Researchers measured Mg4Al(OH)8OOH (double-layer, similar to C19) and found that its unit cell is a = 3.09 Å, c = 23.7 Å.

When NH4Sn2F5 (orthorhombic) is measured, the unit cell is a = 13.33 Å, b = 10.233 Å, c = 7.661 Å.

When Ni0.624Fe0.176Rh0.2 (Fm-3m, polycrystal, fcc) is measured, the unit cell is a = 3.614 Å.

Researchers measured LiFePO4 (olivine, axes as printed, matching Pmnb setting) and found that its unit cell is a = 6.008 Å, b = 10.334 Å, c = 4.694 Å.